Values from experiment

Task: give the experimental result for FeCl3 (helical-type).
Answer: magnetic order antiferromagnetic

Q: What magnetic order has been measured for Gd (cone-like structure at low temperature)?
A: ferromagnetic.

Q: What magnetic order has been measured for Cu2O(SO4) (canted)?
A: ferrimagnetic.

Task: give the experimental result for ErSb (Fm-3m, type II, moments perpendicular to k).
Answer: magnetic order antiferromagnetic

Task: give the experimental result for Rb0.88Mn(Fe(CN)6)0.96(H2O)0.5 (I-4m2, powder, low-temperature phase, tetragonal, before light irradiation).
Answer: magnetic order ferromagnetic

Q: What magnetic order has been measured for La0.7Sr0.2K0.1MnO3 (R-3c, ceramic, rhombohedral perovskite)?
A: ferromagnetic.

Q: What magnetic order has been measured for NpFe2?
A: ferromagnetic.

Q: What magnetic order has been measured for Ce1.5Nd1.5Al (polycrystal, hexagonal)?
A: ferromagnetic.

Q: What magnetic order has been measured for ErNi2B2C (Er spins ordered in the ab-plane)?
A: antiferromagnetic.

Task: give the experimental result for FeRh (ordered stoichiometric alloy, low temperature).
Answer: magnetic order antiferromagnetic

Q: What magnetic order has been measured for La0.1Bi0.9MnO3 (film, 2 nm ultrathin film on La2/3Sr1/3MnO3)?
A: ferromagnetic.

Task: give the experimental result for Fe3P (body-centred tetragonal).
Answer: magnetic order ferromagnetic

Q: What magnetic order has been measured for Fe (alpha)?
A: ferromagnetic.

Q: What magnetic order has been measured for Pr0.8Gd0.2B4 (ferromagnetic between 10.7 and 18.2 K)?
A: antiferromagnetic.

Task: give the experimental result for HoRhO3 (orthorhombic).
Answer: magnetic order antiferromagnetic

Task: give the experimental result for NdNi2Si2.
Answer: magnetic order antiferromagnetic